{"formula": "Ar (solid, limit T to 0 K, calorimetric)", "source": "measured", "Debye temperature [K]": 92}
{"formula": "NaBr (Fm-3m, NaCl type, from X-ray Debye-Waller factors, diffraction)", "source": "measured", "Debye temperature [K]": 202}
{"formula": "NaCl (limit T to 0 K, calorimetric, 0 K)", "source": "measured", "Debye temperature [K]": 320}
{"formula": "SrF2 (Fm-3m)", "source": "measured", "Debye temperature [K]": 378}